- K2NbOF5 (halogen trans to O, for Nb-F): bond length (experimental) 2.06 Å
- K2Tc2(SO4)4(H2O)2 (P-1, for Tc-Tc): bond length (experimental) 2.155 Å
- CdTe (ZnS type, for Cd-Te): bond length (experimental) 2.807 Å
- V2O5 (longest of five bonds, to O shared by three V, for V-O): bond length (experimental) 2.02 Å